Measured properties

compound	superconducting temperature (measured) [K]
Y9Co7 (approximate)	2
Bi2Sr2CaCu2O8 (O2-annealed, unspecified oxygen excess)	75
Cd2Re2O7 (α-pyrochlore)	1
Hg0.8Tl0.2Ba2Ca2Cu3O8.33 (onset of zero resistance, 1 atm)	138
Nb0.52Mo0.48 (Im-3m, bcc)	0.108
Bi2Sr2CaCu2O8 (polycrystal, Bi 2-1-2-2, zero resistance)	91
Nb2.75SnTa0.25	17.8
Nb3Al	18.5
B4Ir4Tm (P42/nmc, tP18 (B4CeCo4 type))	1.6
RhW (P63/mmc, A3, approximate value)	3.4
Na0.2WO3 (tetragonal)	3
Mo (Im-3m, bcc)	1
AgMo6S8 (rhombohedral Chevrel phase)	7.5
Pt2.2Y (Fd-3m, C15)	1.7
Li0.8Ti2.2O4	12.2
Sn (film, oxygen-doped during evaporation, 300 A thick, on sapphire, sample Sn1)	3.82